Values from experiment

Measurements on Ba5W3Li2O15 (P63/mmc, 10H perovskite) yield a unit cell of a = 5.756 Å, c = 23.719 Å.
By experiment, one obtains for SrSO4 (barite) a unit cell of a = 8.359 Å, b = 5.352 Å, c = 6.866 Å.
By experiment, one obtains for UBe12.8B0.2 (as cast) a unit cell of a = 10.236 Å.
Measurements on CrAs (MnP type, 298 K) yield a unit cell of a = 3.463 Å, b = 6.212 Å, c = 5.649 Å.
By experiment, one obtains for Rh2Be17 (Ru2Be17 type) a unit cell of a = 4.19 Å, c = 10.88 Å.
Measurements on Rh0.808Mn0.192 (Fm-3m, α (fcc), quenched from 900 °C) yield a unit cell of a = 3.815 Å.
Measurements on YB68 yield a unit cell of a = 23.4 Å.
Measurements on Sr8Ga16Ge30 (Pm-3n, type-I clathrate, 298 K) yield a unit cell of a = 10.724 Å.
Measurements on CuAl6(PO4)4(OH)8(H2O)5 (turquoise) yield a unit cell of a = 7.49 Å, b = 9.95 Å, c = 7.69 Å.
By experiment, one obtains for LaP (Fm-3m, B1) a unit cell of a = 6.02 Å.
By experiment, one obtains for LiNbO3 (hexagonal axes) a unit cell of a = 5.148 Å, c = 13.863 Å.
Measurements on In2Se3 (high-temperature form, probably hexagonal) yield a unit cell of c = 19 Å.
Measurements on Nd2Te5 (powder, Nd2Te5 type (oC28)) yield a unit cell of a = 4.409 Å, b = 44.1 Å, c = 4.409 Å.
Measurements on Pb6Bi2S9 (aschamalmite) yield a unit cell of b = 4.132 Å.
Measurements on Ti0.8O (I4/m, α-Ti1-xO (tetragonal), 298 K) yield a unit cell of c = 4.156 Å.
Measurements on I2 (iodine type, 293 K) yield a unit cell of a = 4.774 Å, b = 7.25 Å, c = 9.77 Å.
Measurements on HgS (P3221, cinnabar) yield a unit cell of a = 4.145 Å, c = 9.496 Å.
Measurements on Zn0.685Mn0.315Se (F-43m, zincblende, quenched from 700 C) yield a unit cell of a = 5.737 Å.
By experiment, one obtains for K3Sb (Fm-3m, cubic, BiF3 type) a unit cell of a = 8.493 Å.
By experiment, one obtains for Al(BH4)3 (C2/c, 150 K) a unit cell of a = 21.917 Å, b = 5.986 Å, c = 21.787 Å.
By experiment, one obtains for NiSn(SO4)3 (powder, rhombohedral) a unit cell of a = 8.227 Å, c = 22.569 Å.
Measurements on SrZrO3 (perovskite) yield a unit cell of a = 4.1 Å.
By experiment, one obtains for Na4Ni7(PO4)6 a unit cell of a = 10.55 Å, b = 13.985 Å, c = 6.398 Å.
By experiment, one obtains for Ba8.00Ga15.66In0.20Sn30.14 (I-43m, 3.8e+19 carriers per cm³, type-VIII clathrate, n-type, 300 K) a unit cell of a = 11.612 Å.